Laboratory data

compound, source, heat capacity [J/(mol K)]
"Co (mean over 0-100 C, 273 to 373 K)", experimental, 26
"Ho (P63/mmc, hcp, 298 K)", experimental, 27
"Ce (mean over 0-100 C, 273 to 373 K)", experimental, 25
HfF4 (298.15 K), experimental, 100
Yb2(SO4)3 (298 K), experimental, 275
"C (diamond, 283 K)", experimental, 5.7
"Fe3Se4 (just below heat-capacity peak near 307 K, 297.22 K)", experimental, 220
"LiCaAlF6 (P-31c, Cr-doped)", experimental, 176